Measured properties

- Co3O4 (Fd-3m, spinel): unit cell (experimental) a = 8.084 Å
- Ba(Bi0.5Nb0.5)O3 ((NH4)3FeF6 type): unit cell (experimental) a = 8.63 Å
- CdSe (P63mc, wurtzite): unit cell (experimental) a = 4.294 Å, c = 7 Å
- Tl2SnS3 (monoclinic): unit cell (experimental) a = 7.419 Å, b = 3.842 Å, c = 23.268 Å
- LaB3O6 (monoclinic): unit cell (experimental) a = 7.956 Å, b = 8.161 Å, c = 6.499 Å
- GeS (orthorhombic): unit cell (experimental) b = 3.64 Å, c = 4.3 Å
- Tl2Ba2CaCu2O8 (I4/mmm): unit cell (experimental) a = 3.855 Å, b = 3.855 Å, c = 29.318 Å
- CdI2 (hexagonal): unit cell (experimental) a = 4.249 Å, c = 6.854 Å
- In0.1Rh4Sb12 (polycrystal, cubic): unit cell (experimental) a = 9.238 Å
- Mg2MnO4 (Fd-3m): unit cell (experimental) a = 8.38 Å
- Al1.67O2.01N0.33 (Fd-3m, spinel (gamma-AlON)): unit cell (experimental) a = 7.95 Å
- USn3 (Pm-3m, polycrystal, Cu3Au type, 298 K): unit cell (experimental) a = 4.61 Å
- La0.7Sr0.3MnO3 (R-3c, ceramic, rhombohedral perovskite, 298 K): unit cell (experimental) a = 5.493 Å, c = 13.356 Å
- KHCO3 (monoclinic, P21/a setting): unit cell (experimental) a = 15.04 Å
- Ni50Mn37Sb13 (Fm-3m, L2_1 austenite): unit cell (experimental) a = 5.971 Å
- Mo (Im-3m, bcc): unit cell (experimental) a = 3.145 Å
- InSm3C (Pm-3m, cubic antiperovskite): unit cell (experimental) a = 4.997 Å
- KInS2 (R-3m, α-NaFeO2 type, normal conditions, quenched high-pressure phase): unit cell (experimental) a = 3.875 Å, c = 21.794 Å
- Ba4Fe4Ti3O16: unit cell (experimental) a = 9.9 Å, c = 23.738 Å
- Er3Ge1.333S7 (hexagonal): unit cell (experimental) a = 9.593 Å, c = 5.849 Å
- LiZr2(PO4)3 (R-3c, powder, α, Nasicon type, 873 K): unit cell (experimental) a = 8.837 Å, c = 22.418 Å
- Gd2Zr2O7 (Fd-3m, pyrochlore): unit cell (experimental) a = 10.532 Å
- Pb3MgTa2O9 (perovskite, 298 K): unit cell (experimental) a = 4.02 Å
- YFe11TiC0.9 (I4/mmm, ThMn12 type): unit cell (experimental) a = 8.58 Å, c = 4.8 Å
- BaCdGeS4 (orthorhombic): unit cell (experimental) a = 21.69 Å, b = 21.25 Å, c = 12.78 Å
- Mn0.74V2O4 (Fd-3m, spinel, cation-deficient spinel, quenched): unit cell (experimental) a = 8.518 Å
- Al: unit cell (experimental) a = 4.03 Å
- SiO2 (Fd-3m, β-cristobalite, high-temperature cubic phase): unit cell (experimental) a = 7.12 Å
- Cu3AsS4 (enargite): unit cell (experimental) a = 7.43 Å, b = 6.46 Å, c = 6.18 Å
- CaH2 (cotunnite, 298 K): unit cell (experimental) a = 5.936 Å, b = 3.6 Å, c = 6.838 Å
- BaSiO3 (orthorhombic): unit cell (experimental) c = 12.431 Å
- Sr (α, fcc): unit cell (experimental) a = 6.085 Å